Measured properties

Experiments find that K2CoF4 (congruent) has a melting point of 858 °C. Experiment gives FeSb2 (Pnnm, marcasite type, incongruent, peritectic) a melting point of 738 °C. Experiment gives SnBr3Cl a melting point of 1 °C. Experiments find that YCl3 has a melting point of 709 °C. Experiment gives Ge3As2Te6 (incongruent) a melting point of 476 °C. Experiments find that K2WO4 has a melting point of 930 °C. Experiment gives LaPbBiS4 (orthorhombic, congruent) a melting point of 752 °C. Experiment gives Li2WO4 a melting point of 730 °C.